composition	thermal conductivity (experimental) [W/(m K)]
Nb	48.1
BN (hexagonal, 293 K)	25.12
Y2.97Nd0.03Al5O12 (ceramic, 1.0 at% Nd:YAG, 873 K)	3.38
Al72.7Pd23.2Mn4.1 (ξ', 298 K)	7.3
U (polycrystal, 573 K)	31
Fe (polycrystal, vacuum-melted electrolytic iron, mean grain count 170, 273 K)	90
Si3N4 (ceramic, hot-pressed, with sintering aids)	30
NH4H2PO4 (along c, 339 K)	0.71